[lab-measured] TlBr (1 kHz to 10 MHz, 298 K): static permittivity = 30
[lab-measured] BaTiO3 (ceramic, poled, free (constant stress), in the basal plane, 298 K): static permittivity = 1450
[lab-measured] Ta2O5 (film, reactively sputtered, approximate): static permittivity = 16
[lab-measured] P (white (P4)): static permittivity = 4.1
[lab-measured] K0.48Na0.52NbO3 (film, eps33, at 10 or 100 kHz): static permittivity = 380
[lab-measured] SiO2 (amorphous, 1 kHz to 100 MHz, 373 K): static permittivity = 3.9
[lab-measured] Mg2Sn (Fm-3m): static permittivity = 24
[lab-measured] KH2AsO4 (tetragonal, unclamped, along a): static permittivity = 54
[lab-measured] La5Zn0.5Ti3.5O15 (ceramic, at microwave frequencies): static permittivity = 38
[lab-measured] SiO2 (amorphous, fused quartz, at 100 MHz, 293 K): static permittivity = 3.8
[lab-measured] Zr0.91Sn0.09TiO4 (ceramic, ordered (low-temperature form), at 8.92 GHz, 94% dense, slow cooled, cation-ordered): static permittivity = 36
[lab-measured] BaTiO3 (ceramic, oxalate powder, sintered 1300 C, 5.83 g/cm3, grain size 4.3 um, 293 K): static permittivity = 3150